{"formula": "Ca (Fm-3m, fcc, calorimetric, 298 K)", "source": "experimental", "Debye temperature [K]": 230}
{"formula": "Cu (from Debye-Waller factor, 57Co source, diffraction)", "source": "experimental", "Debye temperature [K]": 320}
{"formula": "TbTe3 (approximate value)", "source": "experimental", "Debye temperature [K]": 180}
{"formula": "Ti3SiC2 (312 MAX phase, elastic)", "source": "experimental", "Debye temperature [K]": 784}
{"formula": "Al (Fm-3m, fcc, from zero-point energy of measured phonon spectrum, not from specific heat, 300 K)", "source": "experimental", "Debye temperature [K]": 391}
{"formula": "LaNi3Cu2 (polycrystal, calorimetric)", "source": "experimental", "Debye temperature [K]": 349}
{"formula": "LaV2Al20 (approximate value, calorimetric)", "source": "experimental", "Debye temperature [K]": 510}
{"formula": "Eu (Im-3m, bcc)", "source": "experimental", "Debye temperature [K]": 121}
{"formula": "RbCl (Fm-3m, NaCl structure, from Debye-Waller factors, diffraction, 298 K)", "source": "experimental", "Debye temperature [K]": 161}
{"formula": "W (low-temperature limit, calorimetric)", "source": "experimental", "Debye temperature [K]": 405}
{"formula": "K (Im-3m, bcc, from specific heat between θ/2 and θ, calorimetric)", "source": "experimental", "Debye temperature [K]": 98}
{"formula": "Ga (low-temperature limit, calorimetric)", "source": "experimental", "Debye temperature [K]": 325}
{"formula": "As (Debye fit to heat capacity where Cv is about half the Dulong-Petit value, calorimetric)", "source": "experimental", "Debye temperature [K]": 285}
{"formula": "Li (295 K)", "source": "experimental", "Debye temperature [K]": 360}
{"formula": "MnSi (P213, B20, elastic)", "source": "experimental", "Debye temperature [K]": 660}
{"formula": "MgCu2 (Fd-3m, C15, elastic)", "source": "experimental", "Debye temperature [K]": 336}
{"formula": "CdTe (F-43m, sphalerite, best fit to thermal property data)", "source": "experimental", "Debye temperature [K]": 158}
{"formula": "Mg2SiO4 (Fd-3m, spinel, from room-temperature mean sound velocity, elastic)", "source": "experimental", "Debye temperature [K]": 904}
{"formula": "Nd (limiting value at 0 K; ultrasonic or calorimetric, not stated which)", "source": "experimental", "Debye temperature [K]": 163}
{"formula": "Li (from specific heat between half and 1.5 times theta, calorimetric)", "source": "experimental", "Debye temperature [K]": 430}
{"formula": "NiO (Fm-3m, NaCl type, elastic)", "source": "experimental", "Debye temperature [K]": 578}
{"formula": "Cu (fcc)", "source": "experimental", "Debye temperature [K]": 343}
{"formula": "S (β, monoclinic, 0 K)", "source": "experimental", "Debye temperature [K]": 200}
{"formula": "Pb (low temperature limit)", "source": "experimental", "Debye temperature [K]": 105}